Measured properties

Measurements on Ni0.7Fe2.3O4 (Fd-3m, powder, spinel) yield a unit cell of a = 8.349 Å.

Measurements on Cu20Sn6 (P63, ζ-bronze) yield a unit cell of a = 7.33 Å, c = 7.864 Å.